| compound | unit cell, experimental |
|---|---|
| Sr2(BN2)Cl (orthorhombic) | c = 9.208 Å |
| Ba3Tm4O9 | a = 6.059 Å, c = 24.97 Å |
| LaRu1.5Sn4.5 (Pm-3n, Pr3Rh4Sn13 type) | a = 9.772 Å |
| YTiO3 (GdFeO3 type, Pbnm setting) | a = 5.321 Å, b = 5.673 Å, c = 7.595 Å |
| ReF4OSbF5 | a = 5.561 Å, b = 10.198 Å, c = 12.622 Å |
| V4O9 (orthorhombic, Z = 8 cell, 298 K) | a = 8.235 Å, b = 10.32 Å, c = 16.47 Å |
| KGaSnS4 (cubic) | a = 13.05 Å |
| W2N (γ, cubic) | a = 4.13 Å |
| BeRbPO4 (high-temperature form, tridymite-like) | a = 8.636 Å, b = 5.012 Å, c = 8.587 Å |
| Li0.8Co4Sb11Sn (Im-3, filled skutterudite) | a = 9.059 Å |
| ZrTe3 (monoclinic, ZrSe3 type A, first setting, unique axis c along chains) | a = 5.894 Å, b = 10.1 Å, c = 3.926 Å |
| CaHo0.5Ta0.5O3 (monoclinic perovskite) | a = 4.03 Å, b = 4.02 Å, c = 4.03 Å |
| Ba5KNb5O18 (R-3m, 18R) | a = 5.784 Å, c = 42.532 Å |
| Fe2(CO3)(OH)2 (chukanovite) | a = 12.396 Å, b = 9.407 Å, c = 3.215 Å |
| Pd3Sn2 (P63/mmc, B8) | a = 4.39 Å, c = 5.7 Å |
| Co | a = 2.5 Å |
| K3B5PO10(OH)3 (monoclinic) | a = 7.108 Å, b = 6.682 Å, c = 12.276 Å |
| Tl2CaFe(NO2)6 | a = 10.32 Å |
| PrNi4B (P6/mmm, 298 K) | a = 5.065 Å |
| AmO (face-centred cubic) | a = 5.045 Å |
| Fe9BP2 (I-4, Ni3P type) | a = 8.98 Å, c = 4.427 Å |
| SrBi8Ti7O27 (ceramic, Bi4Ti3O12-SrBi4Ti4O15 intergrowth) | c = 36.92 Å |
| Ta6Ni16Si7 (Fm-3m, G phase, Mg6Mn23 type) | a = 11.22 Å |
| YNi4B (P6/mmm, 298 K) | a = 4.987 Å |